As measured, Y5Si3 (Mn5Si3 type) is found to have a unit cell of a = 8.429 Å, c = 6.352 Å.
NiGa2O4 (Fd-3m, inverse spinel) was studied experimentally, and its unit cell equals a = 8.258 Å.
Al(BH4)3(NH3BH3) (β) was studied experimentally, and its unit cell equals a = 10.82 Å, b = 7.281 Å, c = 11.326 Å.
TmFe10Cr2 (I4/mmm, ThMn12 type) was studied experimentally, and its unit cell equals a = 8.416 Å, c = 4.732 Å.
Cu2SnTe3 (orthorhombic) was studied experimentally, and its unit cell equals a = 12.833 Å, b = 4.274 Å, c = 6.043 Å.
As measured, ZnSnP2 (I-42d, chalcopyrite) is found to have a unit cell of a = 5.651 Å.
As measured, Bi0.665Dy0.035Pb0.3Fe0.85Nb0.15O3 (R3c, ceramic, R3c perovskite) is found to have a unit cell of a = 5.632 Å, c = 13.891 Å.
Co1.8Zn0.2TiO4 (Fd-3m, ceramic, spinel) was studied experimentally, and its unit cell equals a = 8.445 Å.
Cu4Fe5S8 (haycockite) was studied experimentally, and its unit cell equals a = 10.705 Å, b = 10.734 Å, c = 31.63 Å.
As measured, Ni60.8P1.3Sn37.9 (P63/mmc, Ni3Sn2 HT, InNi2 type, composition from microprobe) is found to have a unit cell of a = 4.128 Å, c = 5.202 Å.
C50.4AuCl3 (stage 4 graphite intercalation compound, c-axis identity period (layer repeat)) was studied experimentally, and its unit cell equals c = 16.85 Å.
N2 (cubic, 36 K) was studied experimentally, and its unit cell equals a = 5.66 Å.
Al2SiO5 (kyanite) was studied experimentally, and its unit cell equals a = 7.123 Å, b = 7.848 Å, c = 5.564 Å.
As measured, Rh2Be17 (P6/mmm, hexagonal) is found to have a unit cell of a = 4.19 Å, c = 10.88 Å.
YbSI (hexagonal) was studied experimentally, and its unit cell equals a = 10.55 Å, c = 4.09 Å.
As measured, W5Si3 (tetragonal) is found to have a unit cell of c = 4.969 Å.
As measured, Gd3Cl3C (I4132) is found to have a unit cell of a = 10.734 Å.
BiVO4 (tetragonal zircon-type) was studied experimentally, and its unit cell equals a = 7.303 Å.
LiAl0.5Co0.5O2 (R-3m, powder, layered α-NaFeO2 type, annealed at 800 °C) was studied experimentally, and its unit cell equals c = 14.164 Å.
As measured, Mg10Si3O14(OH)4 (powder, superhydrous phase B, 300 K) is found to have a unit cell of c = 8.739 Å.
As measured, Ru11B8 (Ru11B8 type (oP38)) is found to have a unit cell of a = 11.61 Å, b = 11.34 Å, c = 2.836 Å.
As measured, TiO2 (I41/amd, C5 (anatase) type) is found to have a unit cell of a = 3.76 Å, c = 9.45 Å.
Ca3(BO3)2 was studied experimentally, and its unit cell equals a = 8.631 Å, c = 11.855 Å.
Mg24Dy5 (β, cubic, equilibrium precipitate in aged Mg-Dy alloy) was studied experimentally, and its unit cell equals a = 11.283 Å.
As measured, Na2S2O6(H2O)2 is found to have a unit cell of a = 10.62 Å, b = 10.75 Å, c = 6.42 Å.
MgMnSiO4 (olivine, 297 K) was studied experimentally, and its unit cell equals a = 4.818 Å, b = 10.447 Å, c = 6.13 Å.
As measured, LiCuO2 (diamagnetic phase) is found to have a unit cell of a = 5.733 Å, b = 2.718 Å, c = 5.622 Å.
As measured, TaB (Bf) is found to have a unit cell of a = 3.29 Å, c = 3.17 Å.
CdAgP3O9 (P-6c2, benitoite type) was studied experimentally, and its unit cell equals a = 6.622 Å, c = 9.921 Å.
As measured, Zn (P63/mmc, hcp, along c) is found to have a unit cell of c = 4.93 Å.
Sr (P63/mmc, hcp, phase possibly stabilised by impurities, 688 K) was studied experimentally, and its unit cell equals a = 4.33 Å, c = 7.05 Å.
Au2Pb (cubic) was studied experimentally, and its unit cell equals a = 7.926 Å.